Measured properties

Researchers measured CsI and found that its density is 4.51 g/cm³.
When Pt (293 K) is measured, the density is 21.3 g/cm³.
When FeO(OH) (Pnma, goethite) is measured, the density is 4.3 g/cm³.
Researchers measured Pu (P21/m, α, monoclinic, 293 K) and found that its density is 19.82 g/cm³.